Values from experiment

[measured] Rh20Si13 (hP33, octahedral half-occupied Si(3) site, for Rh-Si): bond length = 2.38 Å
[measured] MgSb2O4 (P42/mbc, shorter of two distances, for Sb-O): bond length = 1.91 Å
[measured] KClO3 (for K-O): bond length = 2.94 Å
[measured] PdP2 (C2/c, monoclinic, longer of two distances, for P-P): bond length = 2.224 Å
[measured] V2O5 (Pmmn, α, shortest V-O bond in distorted octahedron, for V-O): bond length = 1.585 Å
[measured] Kr (Fm-3m, A1 (fcc), measured below 0 C, for Kr-Kr): bond length = 3.992 Å
[measured] BaSrFe4O8 (P-31m, trigonal, for Fe-O): bond length = 1.8136 Å
[measured] CeCo4B4 (P42/nmc, CeCo4B4 type, shortest metal-metal distance, for Co-Co): bond length = 2.5 Å
[measured] MgO (Fm-3m, periclase, for Mg-O, 1315 K): bond length = 2.132 Å
[measured] Na2MnF5 (equatorial F, medium bond, first Mn site, for Mn-F): bond length = 1.872 Å
[measured] Mg (to 6 neighbours in same close-packed layer, for Mg-Mg, 298 K): bond length = 3.209 Å
[measured] CuSO4(H2O)5 (water-sulfate bond with O...O 2.79 A, angle 167 deg, for O-H): bond length = 0.97 Å
[measured] C (graphite, within the layers, for C-C): bond length = 1.42 Å
[measured] Rb (Im-3m, bcc, for Rb-Rb, 100 K): bond length = 4.87 Å
[measured] NH4Br (Fm-3m, NaCl type (B1), for N-Br): bond length = 3.437 Å
[measured] U2NiC3 (Pnma, for C-C): bond length = 1.428 Å